Measured properties

Researchers measured HfB2 (ceramic, hot hardness series, 296 K) and found that its hardness is 27 GPa.
Researchers measured SiO2 (amorphous, film) and found that its hardness is 9 GPa.
Researchers measured Zr0.77Al0.23N (film, PVD coating) and found that its hardness is 40 GPa.
Researchers measured VC (Fm-3m, NaCl type, indentation) and found that its hardness is 25 GPa.
Researchers measured AlBCrSiTiN5 (film, nominal equimolar metals) and found that its hardness is 25 GPa.